{"formula": "Na4Al3Si3O12Cl (P-43n, sodalite)", "source": "experimental", "unit cell": "a = 8.882 Å"}
{"formula": "Mo3Al2C (P4132, polycrystal, β-Mn type)", "source": "experimental", "unit cell": "a = 6.863 Å"}
{"formula": "Ta3B2 (P4/mbm, tetragonal, U3Si2 type)", "source": "experimental", "unit cell": "a = 6.184 Å, c = 3.286 Å"}
{"formula": "NH4PO3 (V)", "source": "experimental", "unit cell": "a = 4.346 Å, b = 6.135 Å, c = 13.646 Å"}
{"formula": "NaKCu3O(SO4)3 (euchlorine)", "source": "experimental", "unit cell": "a = 18.41 Å, b = 9.43 Å, c = 14.21 Å"}
{"formula": "Ti2GaN (hexagonal)", "source": "experimental", "unit cell": "c = 13.3 Å"}
{"formula": "TiOCl2 (powder, cubic)", "source": "experimental", "unit cell": "a = 4.51 Å"}
{"formula": "Cd3As2 (P42/nbc, α', tetragonal, 503 K)", "source": "experimental", "unit cell": "a = 12.685 Å, c = 25.489 Å"}
{"formula": "P (black (A16 orthorhombic), 298 K)", "source": "experimental", "unit cell": "a = 3.32 Å, b = 4.39 Å, c = 10.52 Å"}
{"formula": "Cs2PdF6 (powder, cubic)", "source": "experimental", "unit cell": "a = 9 Å"}
{"formula": "IrSb (P63/mmc, NiAs type)", "source": "experimental", "unit cell": "a = 3.987 Å, c = 5.521 Å"}
{"formula": "HgBi2S4 (grumiplucite)", "source": "experimental", "unit cell": "c = 13.99 Å"}
{"formula": "Pb(Cd0.5W0.5)O3 (monoclinic perovskite)", "source": "experimental", "unit cell": "a = 4.15 Å, b = 4.101 Å, c = 4.15 Å"}
{"formula": "AlN (Fm-3m, powder, rock-salt (B1))", "source": "experimental", "unit cell": "a = 4.045 Å"}
{"formula": "Eu2In (Co2Si type)", "source": "experimental", "unit cell": "a = 7.445 Å, b = 5.573 Å, c = 10.306 Å"}
{"formula": "BaF2 (Fm-3m, CaF2 type (C1))", "source": "experimental", "unit cell": "a = 6.18 Å"}
{"formula": "FeOOH (γ, lepidocrocite)", "source": "experimental", "unit cell": "a = 3.07 Å, b = 12.53 Å, c = 3.88 Å"}
{"formula": "NbBr5 (powder, orthorhombic)", "source": "experimental", "unit cell": "c = 18.6 Å"}
{"formula": "URe2 (P63/mmc, C14, high-temperature form, above 180 C)", "source": "experimental", "unit cell": "a = 5.405 Å"}
{"formula": "Y6Fe23H16 (Fm-3m, powder, Th6Mn23 type)", "source": "experimental", "unit cell": "a = 12.508 Å"}
{"formula": "Ba2Al4(CO3)4(OH)8(H2O)3 (dresserite)", "source": "experimental", "unit cell": "a = 9.27 Å, b = 16.83 Å, c = 5.63 Å"}
{"formula": "Tm (P63/mmc, hcp, along a)", "source": "experimental", "unit cell": "a = 3.538 Å"}
{"formula": "Ru(NH3)5N2(PF6)2 (cubic)", "source": "experimental", "unit cell": "a = 11.79 Å"}
{"formula": "Y2Ir2O7 (Fd-3m, polycrystal, pyrochlore, 298 K)", "source": "experimental", "unit cell": "a = 10.245 Å"}
{"formula": "NaAlSi2O6(H2O) (Ia-3d, analcite, 298 K)", "source": "experimental", "unit cell": "a = 13.733 Å"}
{"formula": "CdSn9 (hexagonal)", "source": "experimental", "unit cell": "a = 3.21 Å, c = 2.99 Å"}
{"formula": "YH3 (hexagonal close-packed)", "source": "experimental", "unit cell": "a = 3.672 Å, c = 6.625 Å"}
{"formula": "Pd3Pb2 (C7)", "source": "experimental", "unit cell": "a = 4.465 Å, c = 5.709 Å"}
{"formula": "YbBO3 (vaterite type, orthorhombic cell, possibly hexagonal)", "source": "experimental", "unit cell": "a = 3.732 Å, b = 6.464 Å, c = 8.74 Å"}
{"formula": "SrZnO2 (orthorhombic)", "source": "experimental", "unit cell": "a = 5.84 Å, b = 3.35 Å, c = 11.37 Å"}
{"formula": "La2Y4Ni21 (P63/mmc, 2H, Ce2Ni7 type)", "source": "experimental", "unit cell": "a = 5 Å, c = 24.26 Å"}
{"formula": "Ba6(ClO2)2(NO3)10(H2O)12 (F-43c, cubic)", "source": "experimental", "unit cell": "a = 26.46 Å"}